Table 2. Bandgap of some solids
Material	$E_g$ (eV)
molybdenum ditelluride (MoTe2)	1.0
molybdenum trioxide	3.0